composition	Young's modulus (measured) [GPa]
Dy	63
Zn (P63/mmc, hcp)	93